UCu5 has no band gap: it is a metal. U2Pt2In is a metal, with no band gap.